Reported measurements

## Cd3B7O12.65S0.85 (F-43c, powder, cubic boracite type)
Measured results
unit cell: a = 12.48 Å

## Rh2FeSb (tetragonally distorted cubic)
Measured results
unit cell: a = 5.75 Å, c = 6.96 Å